Values from experiment

Ti0.913Fe0.087 (β, composition given as Ti-10wt%Fe, for Fe) by measurement -> activation energy of diffusion 48.6 kcal/mol
Ti (polycrystal, β, first of two listed Arrhenius terms, for Cr, 1223 to 1873 K) by measurement -> activation energy of diffusion 35.1 kcal/mol
C (graphite, for B, along c, 1970 to 2760 K) by measurement -> activation energy of diffusion 153 kcal/mol
Nb (polycrystal, for N, 423 to 573 K) by measurement -> activation energy of diffusion 34.92 kcal/mol
Cu (for Si) by measurement -> activation energy of diffusion 40 kcal/mol
CoO (for O) by measurement -> activation energy of diffusion 95 kcal/mol
Cu (for Ag) by measurement -> activation energy of diffusion 46.5 kcal/mol
Pu0.2Zr0.8 (εβ, intrinsic diffusion in a concentration gradient, for Pu, 1023 to 1173 K) by measurement -> activation energy of diffusion 44 kcal/mol